- AuCd (298.15 K): standard entropy (measured) 23.9 cal/(mol K)
- Sn (white, 298 K): standard entropy (measured) 12.2 cal/(mol K)
- KAlSi2O6 (leucite, 298 K): standard entropy (measured) 44.05 cal/(mol K)
- Cs2CO3 (298 K): standard entropy (measured) 45.1 cal/(mol K)
- Ho (298.15 K): standard entropy (measured) 18 cal/(mol K)
- BaSiO3 (298 K): standard entropy (measured) 26.8 cal/(mol K)
- LiF (Fm-3m, rock-salt): standard entropy (measured) 8.523 cal/(mol K)
- CdBr2 (298 K): standard entropy (measured) 34.9 cal/(mol K)
- Fe2O3 (α, 298 K): standard entropy (measured) 21.5 cal/(mol K)
- CdTe (300 K): standard entropy (measured) 23 cal/(mol K)
- Rh (298.15 K): standard entropy (measured) 7.542 cal/(mol K)
- NaBr (298 K): standard entropy (measured) 20.1 cal/(mol K)
- Sn (grey, 298 K): standard entropy (measured) 10.5 cal/(mol K)
- Co(NH3)5Cl3 ([Co(NH3)5Cl]Cl2): standard entropy (measured) 87.5 cal/(mol K)
- SiO2 (low-quartz, 298 K): standard entropy (measured) 9.88 cal/(mol K)
- SnSO4 (298 K): standard entropy (measured) 33.12 cal/(mol K)